Values from experiment

SrSO4 (at 589 nm, celestine, greatest principal value, 218 K) | experimental | refractive index 1.6316